composition, source, linear thermal expansion coefficient [10⁻⁶/K]
CaF2 (approximate design value), experimental, 24
"Zn4Sb3 (β, 298 K)", experimental, 19.3
"ZrSiO4 (I41/amd, zircon, 1273 K)", experimental, 4.1
"LiTaO3 (along a, 300 K)", experimental, 12